Laboratory data

Researchers measured LuVO3 (distorted perovskite, annealed sample, for V) and found that its effective paramagnetic moment is 3.2 μB.
Researchers measured Mn2P2O7 (for Mn, 195 to 770 K) and found that its effective paramagnetic moment is 6 μB.
Researchers measured DyNi2B2C (for Dy, in the basal plane, 2 to 300 K) and found that its effective paramagnetic moment is 9.8 μB.
When Zn0.999981Mn0.000019 (polycrystal, 19 ppm Mn, further annealed 24 h at 300 C, for Mn) is measured, the effective paramagnetic moment is 4.9 μB.
When Dy (P63/mmc, hcp, for Dy) is measured, the effective paramagnetic moment is 11 μB.
When Na4Cr(CN)6 (from susceptibility at 293 K, for Cr, 293 K) is measured, the effective paramagnetic moment is 3.5 μB.
When Ce2S3 (γ, for Ce) is measured, the effective paramagnetic moment is 2.6 μB.
Researchers measured UGa2 (P6/mmm, AlB2 type, for U, along c) and found that its effective paramagnetic moment is 3.5 μB.
Researchers measured Ni(NH3)6Cl2 (for Ni) and found that its effective paramagnetic moment is 3.3 μB.
When KMn(CN)3 (average per Mn, for Mn) is measured, the effective paramagnetic moment is 4.2 μB.
Researchers measured UAs2 (P4/nmm, Cu2Sb type, for U) and found that its effective paramagnetic moment is 2.9 μB.
Researchers measured NaCoF3 (for Co, 298 K) and found that its effective paramagnetic moment is 4.8 μB.
When Fe0.10TaSe2 (2H, for Fe, along c) is measured, the effective paramagnetic moment is 7.8 μB.
When TbCuGe2 (Cmcm, CeNiSi2 type, for Tb) is measured, the effective paramagnetic moment is 10 μB.
Researchers measured K2Mn(SO4)2(H2O)6 (high spin, for Mn, 80 K) and found that its effective paramagnetic moment is 5.9 μB.
Researchers measured PrO2 (Curie-Weiss, with Weiss constant, for Pr) and found that its effective paramagnetic moment is 2.7 μB.
Researchers measured CrBr3 (R-3, for Cr) and found that its effective paramagnetic moment is 3.9 μB.
When Li0.1Mn0.9Se (Fm-3m, NaCl type, for Mn) is measured, the effective paramagnetic moment is 4.8 μB.
When Tb0.1Y0.9Ni2B2C (for Tb, along c) is measured, the effective paramagnetic moment is 9.9 μB.
When Ni (Curie-Weiss fit 740-970 K, for Ni) is measured, the effective paramagnetic moment is 1.6 μB.
When Dy (powder, for Dy) is measured, the effective paramagnetic moment is 11 μB.
Researchers measured Pt0.975Mn0.025 (dilute Mn in Pt, fitted above spin-glass freezing, up to 4.2 K, for Mn) and found that its effective paramagnetic moment is 5.3 μB.
When FeSO4 (Cmcm, CrVO4 type, for Fe) is measured, the effective paramagnetic moment is 5.2 μB.
Researchers measured Au0.943Mn0.057 (annealed, fit between T0 and 2T0, enhanced by superparamagnetic clustering, for Mn) and found that its effective paramagnetic moment is 12 μB.
When ReCl4 (Curie-Weiss fit, for Re, 220 to 300 K) is measured, the effective paramagnetic moment is 1.6 μB.
Researchers measured TbBe13 (above 14 K, for Tb) and found that its effective paramagnetic moment is 9.7 μB.
When Ni0.9139Cu0.0777Si0.0084 (fcc, modified Curie-Weiss fit with Pauli term, for Ni) is measured, the effective paramagnetic moment is 1.4 μB.
When (NH4)2Co(SO4)2(H2O)6 (for Co, 80 K) is measured, the effective paramagnetic moment is 4.6 μB.
Researchers measured LaTiO3 (powder, CaTiO3 type, orthorhombically distorted, for Ti) and found that its effective paramagnetic moment is 1.3 μB.
Researchers measured Pb0.92Mn0.08Te (Fm-3m, NaCl type, Curie-Weiss fit 300 to 650 K, for Mn) and found that its effective paramagnetic moment is 4.9 μB.
When EuOs4Sb12 (Im-3, filled skutterudite, for Eu) is measured, the effective paramagnetic moment is 7.3 μB.
When DyAl2 (Fd-3m, polycrystal, MgCu2 type, arc-melted, for Dy) is measured, the effective paramagnetic moment is 11 μB.